In the laboratory, Mo (polarized along [1-10], along [110], 293 K) shows a transverse speed of sound of 3.73 km/s.
According to lab measurements, ZnO (hexagonal, along c, 293 K) has a transverse speed of sound of 2.7353 km/s.
According to lab measurements, MnSi (along [111], 6.5 K) has a transverse speed of sound of 4.53 km/s.
In the laboratory, SiC (ceramic, sintered, 293 K) shows a transverse speed of sound of 7.52 km/s.
According to lab measurements, W (along [100], 293 K) has a transverse speed of sound of 2.81 km/s.
According to lab measurements, SiO2 (C2/c, coesite, Hill average from single-crystal constants, 298 K) has a transverse speed of sound of 4.6 km/s.
According to lab measurements, Al2SiO5 (Pnnm, andalusite, Reuss average of single-crystal stiffnesses) has a transverse speed of sound of 5.572 km/s.
According to lab measurements, MgSiO3 (akimotoite) has a transverse speed of sound of 5.89 km/s.
In the laboratory, SrCl2 (Fm-3m, fluorite, isotropic Hill average from single-crystal constants, 300 K) shows a transverse speed of sound of 2.168 km/s.
According to lab measurements, MgSiO3 (polycrystal, orthopyroxene) has a transverse speed of sound of 4.99 km/s.
According to lab measurements, SrF2 (Fm-3m, fluorite) has a transverse speed of sound of 2.92 km/s.
In the laboratory, CdTe (F-43m, zincblende, 300 K) shows a transverse speed of sound of 1.7 km/s.
In the laboratory, Fe3Al2Si3O12 (Ia-3d, almandine, Voigt-Reuss-Hill average, 298 K) shows a transverse speed of sound of 4.68 km/s.
According to lab measurements, BaSO4 (barite, isotropic polycrystalline average) has a transverse speed of sound of 2.3 km/s.
In the laboratory, MgSiO3 (perovskite, isotropic aggregate from adiabatic single-crystal moduli, 298 K) shows a transverse speed of sound of 6.69 km/s.
In the laboratory, SnTe (Fm-3m, NaCl type, polarised along [001], along [110], 298 K) shows a transverse speed of sound of 1.22 km/s.
According to lab measurements, NaI (cubic, along [100], 298 K) has a transverse speed of sound of 1.304 km/s.
According to lab measurements, RbI (Fm-3m, polycrystal, B1) has a transverse speed of sound of 1.16 km/s.
According to lab measurements, Nb (quasi-isotropic, 298 K) has a transverse speed of sound of 2.076 km/s.
According to lab measurements, CaCO3 (R-3c, calcite, Hill average from measured single-crystal stiffnesses, 298 K) has a transverse speed of sound of 3.45 km/s.
According to lab measurements, MgAl5.2O8.8 (Fd-3m, spinel, displacement along [001], along [110]) has a transverse speed of sound of 6.598 km/s.
According to lab measurements, Na0.71Ca0.29Al1.29Si2.71O8 (plagioclase, displacement along [010], along [101]) has a transverse speed of sound of 3.1 km/s.
In the laboratory, LiNbO3 (piezoelectrically stiffened (constant D), along 163° rotated Y cut) shows a transverse speed of sound of 4.44 km/s.
According to lab measurements, CaMgSi2O6 (diopside, displacement along [010], along [101]) has a transverse speed of sound of 4.17 km/s.
In the laboratory, (HfO2)0.9(Y2O3)0.1 (Fm-3m, fluorite, Hill average from single-crystal constants, 298 K) shows a transverse speed of sound of 2.952 km/s.
According to lab measurements, Ca3Al2Si3O12 (Ia-3d, grossular, Voigt-Reuss-Hill average, 298 K) has a transverse speed of sound of 5.43 km/s.
In the laboratory, Al2O3 (isotropic average from single-crystal moduli, 800 K) shows a transverse speed of sound of 6.21 km/s.
In the laboratory, B2O3 (amorphous, glass) shows a transverse speed of sound of 1.933 km/s.
According to lab measurements, Mg0.75Fe0.36Al1.90O4 (Fd-3m, spinel, displacement [001], along [110]) has a transverse speed of sound of 6.124 km/s.
In the laboratory, Cu (isotropic solid, 293 K) shows a transverse speed of sound of 2.26 km/s.
In the laboratory, CaCO3 (R-3c, calcite) shows a transverse speed of sound of 3.44 km/s.
According to lab measurements, KMg3AlSi3O10(OH)2 (phlogopite, displacement along [100]; density 2.80 g/cm3, along [001]) has a transverse speed of sound of 1.42 km/s.